{"formula": "U (α, sigma31, transverse strain along [100], along [001])", "source": "experimental", "Poisson's ratio": -0.017}